Measured properties

formula & method & Young's modulus [GPa] \\
\hline
W (polycrystal, hot-pressed) & experiment & 380 \\
Al2O3 (ceramic, 99.9% pure, 298 K) & experiment & 380 \\
ZrB2 (P6/mmm, ceramic, AlB2 type (C32), 97.2% dense) & experiment & 498 \\
Si3N4 (ceramic, hot-pressed, typical commercial, 3.10 g/cm3, 293 K) & experiment & 300 \\
Al65Cu20Fe15 (quasicrystal, 298 K) & experiment & 168 \\
SiO2 (amorphous, fused silica) & experiment & 74.5 \\
AlN (ceramic) & experiment & 314 \\
ZnS (Kodak Irtran 2) & experiment & 96 \\
Be (polycrystal, grade I-70H) & experiment & 289 \\
U (wrought, annealed, 298 K) & experiment & 207 \\
Fe (electrolytic iron, 293 K) & experiment & 210 \\
Ti2AlN (ceramic, approximate, 96 wt% pure, hot-pressed at 1300 C) & experiment & 235 \\